[experimental] Y3Al5O12 (Ia-3d, garnet, polarised along [00-1], along [110]): transverse speed of sound = 5 km/s
[experimental] Ca0.75Fe4Sb12 (Im-3, polycrystal, skutterudite, 99% dense, 298 K): transverse speed of sound = 2.6 km/s
[experimental] La: transverse speed of sound = 1.5 km/s
[experimental] Mg0.85Fe0.15SiO3 (orthopyroxene, displacement along [0-11], along [011]): transverse speed of sound = 4.5 km/s
[experimental] BaO (along [100], 293 K): transverse speed of sound = 2.4 km/s
[experimental] InAs (F-43m, 2.4e+17 carriers per cm³, zincblende, n-type, polarised along [1-10], along [110], 77 K): transverse speed of sound = 1.9 km/s
[experimental] TiO2 (P42/mnm, rutile): transverse speed of sound = 5.4 km/s
[experimental] MgO (Fm-3m, periclase, isotropic average from single crystal, 298 K): transverse speed of sound = 6 km/s
[experimental] Be: transverse speed of sound = 8.5 km/s
[experimental] Ge (cubic, 0 K): transverse speed of sound = 3.2 km/s
[experimental] SiO2 (amorphous, film, derived from measured Rayleigh velocity): transverse speed of sound = 3.8 km/s
[experimental] Al1.9Cr0.1O3 (R-3c, polycrystal, α-corundum structure): transverse speed of sound = 6.3 km/s
[experimental] KCl (isotropic average from single-crystal constants, 300 K): transverse speed of sound = 2.2 km/s
[experimental] MnGeO3 (R-3, polycrystal, ilmenite structure): transverse speed of sound = 3.6 km/s
[experimental] Th: transverse speed of sound = 1.6 km/s
[experimental] Al2O3 (R-3c, corundum, isotropic average from elastic moduli, 298 K): transverse speed of sound = 6.4 km/s